Laboratory data

formula & method & heat capacity [J/(mol K)] \\
\hline
Te & experiment & 25 \\
Cd (298.15 K) & experiment & 26 \\
CaB4O7 (P21/c, 298 K) & experiment & 158 \\
Na2SO4 (298 K) & experiment & 128 \\
NaAlH4 & experiment & 86 \\
B (β, 298 K) & experiment & 11 \\
FeS2 & experiment & 60 \\
Ca(OH)2 (273 to 373 K) & experiment & 90 \\
PbO (yellow, 298.15 K) & experiment & 46 \\
Ca (Fm-3m, alpha, fcc, 298.15 K) & experiment & 26 \\
B (β, 298 K) & experiment & 11 \\
Hf (P63/mmc, hcp, 298 K) & experiment & 26 \\
Zn (298 K) & experiment & 25 \\
Te (mean over range, 288 to 373 K) & experiment & 26 \\
Rh (mean value, about room temperature to 100 C) & experiment & 25 \\
Fe (room temperature or 0-100 C mean) & experiment & 25 \\